Pb0.82Sn0.18Te (film, 1.6e+18 carriers per cm³, p-type, on Si, Hall, 77 K) by measurement -> hole mobility 6000 cm²/(V s)